Laboratory data

Experiments find that EuFeO3 (Fe sublattice ordering) has a Néel temperature of 664 K.

Experiments find that Ho2Fe3Si5 (P4/mnc, Sc2Fe3Si5 type) has a Néel temperature of 2.85 K.

Experiments find that NaNiF3 has a Néel temperature of 156 K.

Experiments find that Ho (helical to paramagnetic) has a Néel temperature of 130 K.

Experiments find that CuBrBa2Ta3O10 (P4/mmm) has a Néel temperature of 5 K.

Experiment gives CePd2Si2 (tetragonal, approximate value) a Néel temperature of 10 K.

Experiment gives Fe0.26W0.74O2.22F0.78 (FeF3 type) a Néel temperature of 62 K.

Experiments find that Pb2CoTaO6 (perovskite) has a Néel temperature of 153 K.

Experiment gives Ho (hexagonal) a Néel temperature of 133 K.

Experiments find that CsMnBr3 (zero magnetic field) has a Néel temperature of 8.34 K.

Experiment gives Mn2SnS4 a Néel temperature of 160 K.

Experiment gives Er2Ti2O7 (Fd-3m, pyrochlore) a Néel temperature of 1.17 K.

Experiments find that Ba2GdRuO6 (double perovskite) has a Néel temperature of 48 K.

Experiments find that GdFeO3 (orthoferrite) has a Néel temperature of 657 K.

Experiment gives MnTiO3 a Néel temperature of 64 K.

Experiments find that DyCrO3 (second Neel point TN2, ordering of Dy spins only; Cr spins order at higher temperature) has a Néel temperature of 2.01 K.

Experiments find that DyFeO3 (perovskite, Fe sublattice ordering) has a Néel temperature of 645 K.

Experiments find that RbFeS2 (C2/c) has a Néel temperature of 188 K.

Experiments find that KCuF3 (I4/mcm, tetragonal I4/mcm polymorph) has a Néel temperature of 38 K.

Experiment gives Tb0.85Y0.15 (extrapolated to 1 bar from high-pressure data) a Néel temperature of 207 K.

Experiments find that Fe2O3 (α, called Curie temperature in source; paramagnetic above) has a Néel temperature of 956 K.

Experiment gives CePdSn a Néel temperature of 7.5 K.

Experiment gives LaSrCoO3H0.7 (powder, orthorhombic layered perovskite) a Néel temperature of 380 K.

Experiment gives Fe1.5Rh0.5O3 a Néel temperature of 715 K.